Experimental results

| composition | density [g/cm³], experimental |
|---|---|
| CaSO4(H2O)2 (C2/c, gypsum, 298 K) | 2.3 |
| Ca0.84Sr1.16SiO4 (Pna21, α'L) | 4.1 |
| Na2.55U1.45F8.35 (Fm-3m, α, disordered fluorite type, X-ray density) | 5.3 |
| NaBH4 (cubic, 293 K) | 1.1 |
| KH (Fm-3m, B1) | 1.4 |
| PbWO4 (tetragonal scheelite-type) | 8.3 |
| SiO2 (high quartz) | 2.5 |
| Ca2SiO4 (orthorhombic, less dense of two orthorhombic polymorphs) | 3 |
| CaF2 (Fm-3m, fluorite, from specific gravity) | 3.2 |
| InSb (377 K) | 5.8 |
| Cu3(CO3)2(OH)2 (P21/c, azurite, specific gravity of mineral) | 3.8 |
| FeSiO3 (Pbca, ferrosilite (orthorhombic)) | 3.9 |